Measured properties

[experimental] FeCr2S4 (cubic): magnetic order = ferrimagnetic
[experimental] CeNiGe2 (Cmcm, CeNiSi2 type): magnetic order = antiferromagnetic